Laboratory data

In the laboratory, HoB6 (cubic, CsCl type) shows a unit cell of a = 4.096 Å.

In the laboratory, Ag7FO8 (cubic) shows a unit cell of a = 9.833 Å.

In the laboratory, K2PdF6 (P-3m1, trigonal) shows a unit cell of a = 5.717 Å, c = 4.667 Å.

According to lab measurements, Mg3Gd (Fm-3m, BiF3 type) has a unit cell of a = 7.324 Å.

According to lab measurements, Bi2Mo2O9 (I-4m2, β, tetragonal) has a unit cell of c = 5.4 Å.

According to lab measurements, (NH4)3RhCl6(H2O) has a unit cell of a = 12.193 Å, b = 7.007 Å, c = 14.167 Å.

According to lab measurements, Na2Ge2Se5 (orthorhombic, first modification) has a unit cell of c = 10.991 Å.

According to lab measurements, Fe2O3 (maghemite (γ), inverse spinel) has a unit cell of a = 8.337 Å.